Measured properties

GaCl3 (P-1) was studied experimentally, and its density equals 2.47 g/cm³.
As measured, Tm3Al5O12 (garnet) is found to have a density of 6.48 g/cm³.
FeCO3 (siderite, mineral, specific gravity) was studied experimentally, and its density equals 3.96 g/cm³.
TiO2 (rutile) was studied experimentally, and its density equals 4.29 g/cm³.
TiB2 (ceramic, hot pressed, 298 K) was studied experimentally, and its density equals 4.38 g/cm³.
As measured, Cu2BaSnSe4 (orthorhombic, calculated from X-ray cell) is found to have a density of 5.501 g/cm³.
Si3N4 (film, hexagonal) was studied experimentally, and its density equals 3.19 g/cm³.
As measured, FePO4(H2O)2 (phosphosiderite) is found to have a density of 2.726 g/cm³.
WC (hexagonal, theoretical (fully dense)) was studied experimentally, and its density equals 15.7 g/cm³.
La6NiGe2S14 (hexagonal, calculated from X-ray cell) was studied experimentally, and its density equals 4.626 g/cm³.
As measured, TaB2 is found to have a density of 12.38 g/cm³.
KAsW2O9 (P212121, orthorhombic, calculated from X-ray cell) was studied experimentally, and its density equals 5.457 g/cm³.
Au0.863Ag0.137 was studied experimentally, and its density equals 18 g/cm³.
SrSO4 (celestite) was studied experimentally, and its density equals 3.9 g/cm³.
Pd (Fm-3m, fcc, 293 K) was studied experimentally, and its density equals 11.99 g/cm³.
CaPb3Al2Si10O27(H2O)3 (P-31c, wickenburgite, calculated from X-ray cell) was studied experimentally, and its density equals 3.88 g/cm³.
HoB12 (Fm-3m, powder, UB12 type, X-ray density) was studied experimentally, and its density equals 4.655 g/cm³.
Sr2(B5O8(OH))2B(OH)3(H2O) (veatchite-A, measured specific gravity) was studied experimentally, and its density equals 2.73 g/cm³.
As measured, LiNbO3 (trigonal (3m)) is found to have a density of 4.65 g/cm³.
PbIn2S4 (monoclinic) was studied experimentally, and its density equals 5.5 g/cm³.
Al2Si2O5(OH)4 (kaolinite, given as specific gravity) was studied experimentally, and its density equals 2.65 g/cm³.
Gd3Ga5O12 (Eu-doped) was studied experimentally, and its density equals 7.1 g/cm³.
As measured, Ba(ClO4)2(H2O)3 (P63/m) is found to have a density of 2.87 g/cm³.
Ar (solid, 4.2 K) was studied experimentally, and its density equals 1.771 g/cm³.
As measured, Rb2PtCl6 (290.65 K) is found to have a density of 3.94 g/cm³.
RbH was studied experimentally, and its density equals 2.595 g/cm³.
As measured, RaI2 (Pnma, BaI2 type, orthorhombic) is found to have a density of 5.83 g/cm³.
Cd(OH)2 (Cm, powder, γ, monoclinic Im, directly measured density, not X-ray) was studied experimentally, and its density equals 4.81 g/cm³.
U(BO3)2 (C2/c, calculated from X-ray cell) was studied experimentally, and its density equals 5.1 g/cm³.
AgFe2S3 (Cmcm, sternbergite) was studied experimentally, and its density equals 4.25 g/cm³.
Hg2Cl2 (given as specific gravity) was studied experimentally, and its density equals 7.15 g/cm³.
As measured, LiAlSi4O10 (petalite, specific gravity of mineral) is found to have a density of 2.42 g/cm³.